- Zr6Ni8Be15 (Fm-3m, G phase, Mg6Cu16Si7 type, nominal composition): unit cell (experimental) a = 11.06 Å
- KH2PO4 (ferroelectric, 115 K): unit cell (experimental) a = 10.467 Å, b = 10.533 Å, c = 6.926 Å
- Pb2P2S6 (monoclinic): unit cell (experimental) a = 6.603 Å
- Mg0.5Mn0.5Fe2O4 (Fd-3m, spinel, quenched from 1673 K): unit cell (experimental) a = 8.455 Å